## SiO2 (amorphous, fused silica)
Lab-measured results
transverse speed of sound: 3.76 km/s

## CaMgSi2O6 (diopside, displacement along [010], along [100])
Lab-measured results
transverse speed of sound: 4.6 km/s